For LuVO₄, the band gap is 3.8 eV.

VO₂ is a semiconductor. Its band gap is 0.65 eV.